| formula | density [g/cm³], experimental |
|---|---|
| SiO2 (fibrous SiO2 (orthorhombic), approximate) | 1.97 |
| FePO4 (FePO4-II (high-pressure phase)) | 3.84 |
| BaO2(H2O)8 | 2.29 |
| C (amorphous, film, ta-C, 88% sp3, hydrogen-free) | 3.26 |
| Mn3Al2(SiO4)3 (spessartine) | 4.2 |
| CaMg(CO3)2 (R-3, dolomite, specific gravity relative to water) | 2.8 |
| As2O3 (printed as specific gravity) | 3.86 |
| Pb (relative density) | 11.35 |
| Na6Mg(SO4)4 (vanthoffite) | 2.7 |
| P (white (yellow), 293 K) | 1.82 |
| Al(SO4)F(H2O)5 (Pbca, khademite, X-ray density) | 1.942 |
| CaF2 (TLD-200 thermoluminescent dosimeter material, solid) | 3.18 |
| Np (orthorhombic) | 20.3 |
| La0.8Ca0.2Cr0.87Co0.1Fe0.03O3 (powder, orthorhombic perovskite, X-ray density) | 6.21 |
| Po | 9.34 |
| SiO2 (amorphous, densified at about 90000 atm, stable after pressure release) | 2.61 |
| Ni3B (orthorhombic, theoretical density from lattice) | 8.2 |
| B4C (whisker, from specific gravity) | 2.5 |
| BN (F-43m, zincblende, 298 K) | 3.45 |
| Na86Al86Si106O384(H2O)264 (Fd-3m, zeolite X) | 1.93 |
| CaMn(SiO4)(OH) (P212121, mozartite, calculated from unit cell) | 3.68 |
| UO2 (solid near melting point, 3073 K) | 9.67 |
| Ba(Fe0.5Mo0.5)O3 (perovskite-type) | 6.576 |
| SnF2 (C2/c, monoclinic) | 4.87 |